{"formula": "Ba(BrO3)2(H2O) (C2/c, 298 K)", "source": "experimental", "standard entropy [J/(mol K)]": 288}
{"formula": "VI2 (298 K)", "source": "experimental", "standard entropy [J/(mol K)]": 134}
{"formula": "S (298 K)", "source": "experimental", "standard entropy [J/(mol K)]": 31.8}
{"formula": "KAlSi3O8 (sanidine, 298 K)", "source": "experimental", "standard entropy [J/(mol K)]": 230}